Values from experiment

[experimental] Gd (P63/mmc, hcp): saturation moment per atom = 7.63 μB
[experimental] Co2MnGe (Fm-3m, L2_1): saturation moment per atom = 1.21 μB
[experimental] CuCr0.75Rh1.25Se4 (Fd-3m, spinel, 4.5 K): saturation moment per atom = 0.243 μB
[experimental] Fe76Cr4Si5B15 (amorphous, per Fe atom, extrapolated to 0 K from 77 and 293 K, 0 K): saturation moment per atom = 1.41 μB
[experimental] SrZn2Fe16O27 (P63/mmc, ceramic, W-type, small SrCO3 addition): saturation moment per atom = 0.75 μB
[experimental] Tb: saturation moment per atom = 9.33 μB
[experimental] CrTe: saturation moment per atom = 1.25 μB
[experimental] NiFeSb (F-43m, C1_b half-Heusler): saturation moment per atom = 0.787 μB
[experimental] NpOs2 (Fd-3m, cubic Laves phase (MgCu2 type)): saturation moment per atom = 0.147 μB
[experimental] Mn4N (ε, 77 K): saturation moment per atom = 0.234 μB
[experimental] LiZn0.5Mn1.5O4 (Fd-3m, spinel, 4 K): saturation moment per atom = 0.606 μB
[experimental] Al0.93Cr0.07N (printed per dopant cation): saturation moment per atom = 0.042 μB
[experimental] TbCo4B: saturation moment per atom = 0.817 μB
[experimental] Tb0.32Y0.48Sm0.2Fe2 (4.2 K): saturation moment per atom = 0.17 μB
[experimental] CuFe2O4 (spinel, quenched, 0 K): saturation moment per atom = 0.329 μB
[experimental] Mg1.6Fe0.8V0.6O4 (Fd-3m, spinel, slowly cooled): saturation moment per atom = 0.0457 μB